Experiments find that Mg (298 K) has an elastic constant C11 of 60 GPa. Experiment gives Ge (cubic) an elastic constant C11 of 128 GPa.